Experimental results

compound, source, bulk modulus [GPa]
"RbBr (Fm-3m, rocksalt, isothermal, from compiled elastic constants, 298 K)", experimental, 13
"Ar (solid, zero-temperature value, 0 K)", experimental, 2.7
"Mg1.8Fe0.2SiO4 (Pnma, olivine, adiabatic, 300 K)", experimental, 129
"MgSiO3 (post-perovskite, zero-pressure value from equation-of-state fit to high-pressure data)", experimental, 205
Ag, experimental, 104
"Mg2SiO4 (wadsleyite (beta), isothermal, anhydrous)", experimental, 171
V (measurement temperature between 1 and 300 K), experimental, 162
Er, experimental, 45
"NaCl0.215Br0.785 (Fm-3m, rock salt, adiabatic, 300 K)", experimental, 22
"SiO2 (α-quartz, adiabatic, Hill average from single-crystal elastic constants, 298 K)", experimental, 38
"MgO (isothermal, 100 K)", experimental, 166
"KF (cubic, derived from single-crystal elastic constants, 298 K)", experimental, 31
Al (293 K), experimental, 74
Cd (hcp), experimental, 48
"RbBr (polycrystal, 298 K)", experimental, 13
"KCl (Fm-3m, NaCl structure)", experimental, 17
CdF2, experimental, 106
"MnO (isothermal, from adiabatic modulus, 500 K)", experimental, 141
Si3N4 (β), experimental, 256
Ag, experimental, 105
"C60 (sc, below the 261 K transition)", experimental, 8.8
"Mg0.85Fe0.15SiO3 (Pnma, bridgmanite, isothermal, K0' = 4)", experimental, 259
"Li (Im-3m, bcc, from stiffness constants)", experimental, 12
"KMgF3 (Pm-3m, cubic perovskite, adiabatic)", experimental, 75
"Fe (Im-3m, α, adiabatic, 298 K)", experimental, 167
Al (298 K), experimental, 76
AlAs, experimental, 77
"ZrSiO4 (I41/amd, zircon, assumed K' of 4; data considered anomalous, 298 K)", experimental, 234
"Na (Im-3m, bcc)", experimental, 6.3
"Fe3O4 (Fd-3m, powder, spinel, isothermal, 2nd-order Birch-Murnaghan fit, K'=4 fixed, 500 K)", experimental, 178
"SnO2 (P42/mnm, rutile, K' assumed 7)", experimental, 218
"Mg2SiO4 (Pnma, olivine)", experimental, 128